formula & method & standard entropy [J/(mol K)] \\
\hline
Fe(OH)2 (298.15 K) & experiment & 87.86 \\
TeCl4 (monoclinic) & experiment & 209 \\
Na2O (γ, 298.15 K) & experiment & 75.042 \\
CaAl4O7 (298 K) & experiment & 177.9 \\
AlCl3(H2O)6 (chloraluminite, 298.15 K) & experiment & 318 \\
Ag2S (β, 298 K) & experiment & 150.2 \\
U (α, 298 K) & experiment & 50.33 \\
TiN (Fm-3m, B1, 298.15 K) & experiment & 30.3 \\
Sr2TiO4 (298 K) & experiment & 163.72 \\
TiS2 (A (low-temperature solid), 298 K) & experiment & 78.37 \\
Bi2O3 (298 K) & experiment & 151.6 \\
PbBi2Te4 (298 K) & experiment & 385 \\
SrS & experiment & 68.4 \\
Pb2SiO4 (298 K) & experiment & 186.7 \\
NaBr (298 K) & experiment & 87.2 \\
TaC (298 K) & experiment & 42.258 \\
SiO2 (α-quartz, 298 K) & experiment & 42.09 \\
Si (298 K) & experiment & 18.84 \\
Ag2CrO4 (298 K) & experiment & 216.7 \\
SiO2 (coesite, 298 K) & experiment & 40.34 \\
NH4NO3 (solid, 298 K) & experiment & 151.1 \\
Ti (298.15 K) & experiment & 30.54 \\
NiCl2 (298 K) & experiment & 97.7 \\
CuCl (298 K) & experiment & 86 \\
Cs (bcc, 298 K) & experiment & 84.3 \\
Ho (298.15 K) & experiment & 75.019 \\
GeO2 (298 K) & experiment & 39.7 \\
TiCl2 (298 K) & experiment & 87 \\
H3BO3 (298 K) & experiment & 90 \\
Ba(OH)2 (298 K) & experiment & 99.7 \\
As (298 K) & experiment & 35.69 \\
Fe0.947O (298 K) & experiment & 58.79 \\